Reported measurements

## AgBr (298 K)
Lab-measured results
formation enthalpy: -100 kJ/mol

## ZnS (P63mc, wurtzite, 298 K)
Lab-measured results
formation enthalpy: -193.21 kJ/mol

## UBr2Cl (298.15 K)
Lab-measured results
formation enthalpy: -750.6 kJ/mol

## TaCl3 (298 K)
Lab-measured results
formation enthalpy: -553.12 kJ/mol